By experiment, one obtains for MgO (1973 K) a thermal conductivity of 0.09 W/(cm K).